Laboratory data

composition & method & unit cell \\
\hline
SrPb3 (tetragonally distorted L1_2) & experiment & a = 4.95 Å, c = 5.02 Å \\
HoH3 (hcp) & experiment & a = 3.64 Å \\